Values from experiment

- SiC (ceramic, α, sintered, Carborundum, 298 K): Poisson's ratio (measured) 0.16
- Ti2AlN (211 MAX phase): Poisson's ratio (measured) 0.18
- BaSO4 (barite, isotropic polycrystalline average): Poisson's ratio (measured) 0.33
- Mg2SiO4 (Pnma, olivine, Hill average of single-crystal constants, 298 K): Poisson's ratio (measured) 0.24
- Ho (P63/mmc, hcp, 300 K): Poisson's ratio (measured) 0.231
- Ni (80 K): Poisson's ratio (measured) 0.288
- Si (298 K): Poisson's ratio (measured) 0.22
- NH4H2PO4: Poisson's ratio (measured) 0.325
- Zn (298 K): Poisson's ratio (measured) 0.25
- Pb (sand cast, 296 K): Poisson's ratio (measured) 0.42
- SiO2 (amorphous, fused quartz, 293 K): Poisson's ratio (measured) 0.17
- CaF2 (298 K): Poisson's ratio (measured) 0.26
- Al (fcc): Poisson's ratio (measured) 0.345
- Si3N4 (ceramic, extrapolated to zero porosity, 298 K): Poisson's ratio (measured) 0.22
- GaP (F-43m, zincblende): Poisson's ratio (measured) 0.307
- As2S3 (amorphous): Poisson's ratio (measured) 0.3